[experimental] Mo (polycrystal, stress relieved): thermal conductivity = 135 W/(m K)
[experimental] Y (polycrystal, 80 K): thermal conductivity = 15.7 W/(m K)
[experimental] C (graphite, pyrolytic, along c, 80 K): thermal conductivity = 18 W/(m K)
[experimental] C (film, graphene, suspended, 4 layers, in the basal plane, 298 K): thermal conductivity = 1200 W/(m K)